Laboratory data

Rh50Al47Cu3 (Pm-3m, CsCl-type B2) by measurement -> unit cell a = 2.97 Å
CuZn (β-brass, 46.9% Zn) by measurement -> unit cell a = 2.94 Å
LaB5O8(OH)NO3(H2O)3 by measurement -> unit cell a = 6.47 Å, b = 15.62 Å, c = 10.78 Å
Rb3MnF7 (P4/mbm, K3SiF7 type) by measurement -> unit cell a = 8.05 Å, c = 5.89 Å
Am (fcc, high-temperature phase, stable 1350-1447 K) by measurement -> unit cell a = 4.89 Å
BaFe12O19 (powder, combustion-synthesised fine powder, ODH fuel) by measurement -> unit cell a = 5.93 Å, c = 23.27 Å
Ce2(SO4)3(H2O)8 by measurement -> unit cell a = 9.93 Å, b = 9.51 Å, c = 17.33 Å
Ni10P3Sn5 (Ni10P3Sn5 type, triclinic) by measurement -> unit cell a = 6.45 Å
Ti4Li2Co3O12 (Fd-3m, disordered spinel) by measurement -> unit cell a = 8.4 Å
Ba8Ga16Sn30 (I-43m, 3.3e+19 carriers per cm³, type-VIII clathrate, n-type, Sn-flux grown, Sn excess x = 10) by measurement -> unit cell a = 11.59 Å
BaF2 (powder) by measurement -> unit cell a = 6.2 Å
Y (P63/mmc, powder, α, minor phase in V-Ti-Cr-Fe alloy) by measurement -> unit cell a = 3.65 Å
Zn0.96Mn0.04O (P63mc, powder, wurtzite, 300 K) by measurement -> unit cell a = 3.25 Å, c = 5.21 Å
KAuCl4 by measurement -> unit cell a = 12.18 Å, b = 6.35 Å, c = 8.67 Å
ThC1.99 (monoclinic, along a) by measurement -> unit cell a = 6.69 Å
BaTiGe3O9 (benitoite type, 1433 K) by measurement -> unit cell a = 6.8 Å, c = 10.04 Å
Zr0.80Y0.20O1.90 (P42/nmc, tetragonal, along a, 298 K) by measurement -> unit cell a = 3.63 Å
NbSe3 (monoclinic) by measurement -> unit cell a = 10.01 Å, b = 3.48 Å, c = 15.63 Å
CsBr (Pm-3m, CsCl type) by measurement -> unit cell a = 4.3 Å
AlN (P63mc, wurtzite, bulk) by measurement -> unit cell a = 3.11 Å
PbTe (Fm-3m, rock-salt) by measurement -> unit cell a = 6.45 Å
ErVB4 (YCrB4 type, 298 K) by measurement -> unit cell b = 11.48 Å
WC0.82 (Fm-3m, β, B1 (rock-salt), quenched) by measurement -> unit cell a = 4.21 Å
BaTi0.96Ce0.04O3 (powder, cubic) by measurement -> unit cell a = 4.01 Å